{"formula": "Rb (Im-3m, bcc, 298 K)", "source": "experimental", "Young's modulus [GPa]": 2.4}